Laboratory data

- Y(Mn0.7Fe0.3)12 (I4/mmm, 8j site, average over Mn and Fe, for Mn/Fe, 78 K): ordered moment (lab-measured) 1.36 μB
- YBa2Cu3O6 (powder, tetragonal, low temperature, for Cu): ordered moment (lab-measured) 0.5 μB
- UOSe (for U, along c, 4.2 K): ordered moment (lab-measured) 2.21 μB
- CrSb (P63/mmc, NiAs type, for Cr, 4.2 K): ordered moment (lab-measured) 3 μB
- CrSb (P63/mmc, B8_1 (NiAs type), given as 2S, below Neel point, for Cr): ordered moment (lab-measured) 2.7 μB
- Sr2Fe0.97V0.03MoO6 (I4/m, powder, tetragonal double perovskite, Fe site with antisite Mo, moments refined along [110], for Fe, 300 K): ordered moment (lab-measured) 2.2 μB
- Ba2CoWO6 (perovskite, for Co): ordered moment (lab-measured) 2 μB
- SrRuO3 (perovskite, for Ru): ordered moment (lab-measured) 1.4 μB